Experimental results

As measured, AlAs is found to have a temperature slope of the gap of -0.36 meV/K. CdGeAs2 (I-42d, chalcopyrite, thermal gap, Hall effect, 0 to 300 K) was studied experimentally, and its temperature slope of the gap equals -0.35 meV/K. Si (indirect gap, valence Gamma to conduction X, linear coefficient) was studied experimentally, and its temperature slope of the gap equals -0.28 meV/K. Ga0.47In0.53As (direct gap, derivative of fit to measured gap, 298 K) was studied experimentally, and its temperature slope of the gap equals -0.37 meV/K.